Band gap
- InTlSnS4: 1.8 eV
- TlBr: 2.68 eV